Experimental results

TlInSe1.9S0.1 (I4/mcm, TlSe type, indirect gap, optical absorption) was studied experimentally, and its pressure slope of the gap equals -145 meV/GPa.